Values from experiment

Experiments find that Pt (smoothed fit to data, 298 K) has a thermal conductivity of 71.602 W/(m K). Experiments find that AlN (ceramic) has a thermal conductivity of 83.7 W/(m K). Experiment gives WC (polycrystal, influenced by direct radiation transmission, 1773 K) a thermal conductivity of 50 W/(m K). Experiments find that Cd (near room temperature) has a thermal conductivity of 96.8 W/(m K).